Measured properties

Experiments find that Co76.4P23.6 (amorphous) has a density of 7.9 g/cm³.

Experiments find that Be3N2 (β, hexagonal, theoretical (X-ray) density) has a density of 2.71 g/cm³.